{"formula": "Ni (Ni 2p3/2, for Ni)", "source": "lab-measured", "core-level binding energy [eV]": 852.7}
{"formula": "Mg (2p3/2, apparently relative to vacuum level, for Mg)", "source": "lab-measured", "core-level binding energy [eV]": 52.9}
{"formula": "Co(NH3)6(NO3)3 (Co 2p3/2, for Co)", "source": "lab-measured", "core-level binding energy [eV]": 782.1}
{"formula": "Po (5p3/2, for Po)", "source": "lab-measured", "core-level binding energy [eV]": 104}
{"formula": "Cu (2s, for Cu)", "source": "lab-measured", "core-level binding energy [eV]": 1098.6}
{"formula": "Na (1s, apparently relative to vacuum level, for Na)", "source": "lab-measured", "core-level binding energy [eV]": 1074}
{"formula": "Ag (3d5/2, for Ag)", "source": "lab-measured", "core-level binding energy [eV]": 368.4}
{"formula": "Tl2O3 (4f7/2, C1s at 285.0 eV, for Tl)", "source": "lab-measured", "core-level binding energy [eV]": 118.6}